composition, source, transition pressure [kbar]
"Bi (I, to Bi II, pressure calibration fixed point, 298 K)", experimental, 25.5
"SbSI (ferroelectric, to paraelectric phase, 119 K)", experimental, 4.54
"K0.82Na0.18AlSi3O8 (C2/m, monoclinic, Al,Si disordered, to triclinic C-1, approximate)", experimental, 18
"Te (lower-pressure transition of two, 298 K)", experimental, 40.1
"SrIrO3 (6H, monoclinic distortion, to perovskite, 1273 K)", experimental, 40
AgI (to NaCl (B1) structure), experimental, 3.5
"ZnO (P63mc, wurtzite, to NaCl structure)", experimental, 88.6
"Se (α-monoclinic, to metallic phase)", experimental, 100
"Ge0.94Sn0.06Te (R3m, rhombohedral, to cubic NaCl structure, 298 K)", experimental, 27
"AlSb (F-43m, zincblende, to B1 (rock salt), on increasing pressure, 298 K)", experimental, 83
"FeSiO3 (pyroxene, decomposes to Fe2SiO4 spinel + SiO2 rutile-type, approximate, 1173 K)", experimental, 125
"CaMoO4 (I41/a, scheelite, to fergusonite)", experimental, 80
"Fe2SiO4 (Pnma, olivine, to spinel structure, 1273 K)", experimental, 60.4
GaP (ruby pressure scale), experimental, 220
"PbS (Fm-3m, NaCl type, to orthorhombic GeS type, approximate)", experimental, 25
"TeO2 (P41212, paratellurite, to orthorhombic P212121 structure, second-order, 300 K)", experimental, 8.86
LiClO4, experimental, 16.1
"Th(SO4)2(H2O)8 (reversible, 298 K)", experimental, 9.8
"PbTe (Pnma, orthorhombic, to CsCl type)", experimental, 130
"CdS (P63mc, wurtzite, to rock-salt structure, 293 K)", experimental, 30
"Fe (Im-3m, α, bcc, to hexagonal ε-Fe, approximate, 293 K)", experimental, 130
"TlI (yellow orthorhombic, to CsCl type)", experimental, 4.7
"H2O (R-3, ice II, to ice V, 249 K)", experimental, 3.44
ZnS (reverse transition on decreasing pressure), experimental, 105
"H2O (ice II, to ice V, at II-III-V triple point, 248.85 K)", experimental, 3.44
"SiO2 (C2/c, coesite, to stishovite)", experimental, 93.1
Bi (315 K), experimental, 27
"CeP (Fm-3m, B1, to B2, from the high-pressure B1 phase with delocalized f electrons)", experimental, 150
"Ce (γ, to α phase, approximate, 300 K)", experimental, 7
"Tl (I, to Tl II, 298 K)", experimental, 36.7
"GaP (to metallic phase, pressure calibration fixed point, 298 K)", experimental, 220
"CdTe (F-43m, sphalerite, to rocksalt structure)", experimental, 30